Experimental results

Task: give the experimental result for Ni10P3Sn5 (T3, triclinic, annealed at 850 C).
Answer: unit cell a = 6.443 Å, b = 8.383 Å, c = 10.06 Å

Task: give the experimental result for UAu2Si2 (I4/mmm, ThCr2Si2 type).
Answer: unit cell c = 10.29 Å

Task: give the experimental result for MoN (hexagonal, γ-MoC type).
Answer: unit cell a = 5.725 Å, c = 5.608 Å

Task: give the experimental result for Al6(AsO4)3(OH)9(H2O)13 (penberthycroftite, monoclinic, 298 K).
Answer: unit cell a = 7.789 Å, b = 24.777 Å, c = 15.737 Å

Task: give the experimental result for Pb9Sb10S23ClO0.5 (pillaite).
Answer: unit cell a = 49.49 Å, b = 4.13 Å, c = 21.83 Å

Q: What unit cell has been measured for Mg24Y5 (I-43m, β bcc, precipitate in Mg alloy)?
A: a = 11.3 Å.

Q: What unit cell has been measured for Cu2Te (P6/mmm, δ (hexagonal), phase stable 638-848 K)?
A: a = 4.3 Å.

Q: What unit cell has been measured for (ZrO2)0.96(Y2O3)0.04 (P42/nmc, tetragonal, fluorite-type non-primitive cell, 298 K)?
A: a = 5.098 Å, c = 5.18 Å.

Task: give the experimental result for CaSb2O6 (P-31m, PbSb2O6 type).
Answer: unit cell a = 5.23 Å, c = 5.02 Å

Task: give the experimental result for MnS (zincblende).
Answer: unit cell a = 5.611 Å

Task: give the experimental result for Ni3Nb (δ (orthorhombic)).
Answer: unit cell a = 5.116 Å, b = 4.259 Å, c = 4.565 Å

Task: give the experimental result for BN (P63/mmc, hexagonal, h-BN, 297 K).
Answer: unit cell a = 2.507 Å

Q: What unit cell has been measured for Dy5Cl11?
A: a = 7.108 Å, b = 34.68 Å, c = 6.632 Å.

Q: What unit cell has been measured for FeVSb (F-43m, half-Heusler)?
A: a = 5.83 Å.

Task: give the experimental result for DyP (Fm-3m, NaCl type, 298 K).
Answer: unit cell a = 5.65 Å

Q: What unit cell has been measured for Al5C3N (P63mc, E9_4)?
A: a = 3.28 Å, c = 21.55 Å.

Task: give the experimental result for Cs2RhF6 (trigonal).
Answer: unit cell a = 6.19 Å, c = 5 Å

Task: give the experimental result for LaAsS4 (orthorhombic).
Answer: unit cell a = 8.31 Å, b = 8.14 Å, c = 16.47 Å

Task: give the experimental result for Ag (polycrystal, secondary phase in manganite sample sintered at 600 C).
Answer: unit cell a = 4.085 Å

Task: give the experimental result for CaBe3(PO4)2(OH)2(H2O)4 (weinebeneite).
Answer: unit cell a = 11.897 Å, b = 9.707 Å, c = 9.633 Å

Q: What unit cell has been measured for Ca0.25Sr0.6Ba0.15Fe11.8La0.2O19 (P63/mmc, ceramic, magnetoplumbite)?
A: a = 5.808 Å, c = 22.741 Å.

Q: What unit cell has been measured for Co1.76Ge (P63/mmc, NiAs type)?
A: a = 3.932 Å, c = 5.014 Å.

Task: give the experimental result for Ca6Nd4(SiO4)6 (apatite).
Answer: unit cell a = 9.52 Å, c = 7 Å

Task: give the experimental result for Ni2MnSb (Fm-3m, L2_1 (Heusler)).
Answer: unit cell a = 5.985 Å